Experimental results

| formula | cohesive energy [kJ/mol], measured |
|---|---|
| NiO | 915 |
| As (enthalpy of atomisation at 298 K, 298 K) | 301.8 |
| Al (standard enthalpy of atomization) | 329.7 |
| Pb (standard atomisation enthalpy at 298 K, 298.15 K) | 193.9 |
| Rb (heat of atomization at 298 K, 298 K) | 81.6 |
| La | 431 |
| Na (standard enthalpy of atomization, 298 K) | 107.8 |
| Ta (enthalpy of atomization at 25 C, 298 K) | 775 |
| Os (sublimation enthalpy) | 790 |
| Au (atomisation enthalpy at 298 K, 298 K) | 366.1 |
| Al (atomization enthalpy at 298 K, 298 K) | 329.3 |
| Li (enthalpy of atomisation at 298 K, 298 K) | 159.37 |
| Ti (enthalpy of atomization) | 471 |
| Ti (enthalpy at 298 K, per formula unit, 298.15 K) | 469.9 |
| Pu (atomisation enthalpy at 298 K, 298 K) | 364 |
| Zr (atomization enthalpy at 0 K, 0 K) | 607 |